Reported measurements

- Al6Si2O13 (ceramic, mullite, substrate ceramic, 298 K): thermal conductivity (experimental) 4.19 W/(m K)
- B4C: thermal conductivity (experimental) 26 W/(m K)
- Ga2O3 (β, along [010]): thermal conductivity (experimental) 27 W/(m K)
- Cu0.706Zn0.294 (brass, 70 wt% Cu, 30 wt% Zn, 293 K): thermal conductivity (experimental) 112 W/(m K)
- Y3Al5O12 (Nd-doped): thermal conductivity (experimental) 11.2 W/(m K)
- MnB: thermal conductivity (experimental) 7.74 W/(m K)
- SiC (approximate, 200 K): thermal conductivity (experimental) 950 W/(m K)
- LaCrO3 (ceramic, perovskite, 1273 K): thermal conductivity (experimental) 4 W/(m K)
- KCl (373 K): thermal conductivity (experimental) 4.94 W/(m K)
- Y2O3 (500 K): thermal conductivity (experimental) 6.4 W/(m K)
- LiNO3 (solid): thermal conductivity (experimental) 1.37 W/(m K)
- H2O (ice, 273 K): thermal conductivity (experimental) 2.23 W/(m K)
- BN (film, hexagonal, 5 layers, suspended, exfoliated, in the basal plane, 300 K): thermal conductivity (experimental) 250 W/(m K)
- Ti (573 K): thermal conductivity (experimental) 19.5 W/(m K)
- W (573 K): thermal conductivity (experimental) 138 W/(m K)
- SiC (ceramic, sintered and HIPed, Al sintering aid): thermal conductivity (experimental) 110 W/(m K)
- WSe2 (film, cross-plane, randomly stacked disordered layers, along c, 300 K): thermal conductivity (experimental) 0.05 W/(m K)
- GaSb: thermal conductivity (experimental) 43.9 W/(m K)
- PbBi2S4 (lattice part, n-type, 800 K): thermal conductivity (experimental) 0.4 W/(m K)
- Al (473 K): thermal conductivity (experimental) 217.7 W/(m K)
- Au (Fm-3m, 500 K): thermal conductivity (experimental) 309 W/(m K)
- SiO2 (α-cristobalite, approximate value, 298 K): thermal conductivity (experimental) 6 W/(m K)
- CdTe (F-43m, zincblende): thermal conductivity (experimental) 6.2 W/(m K)
- Cd (373 K): thermal conductivity (experimental) 94.2 W/(m K)